Experimental results

Task: give the experimental result for RbAl11O17 (P63/mmc, β-alumina, for Rb, in the basal plane, 473 to 673 K).
Answer: diffusion prefactor D0 3.4e-05 cm²/s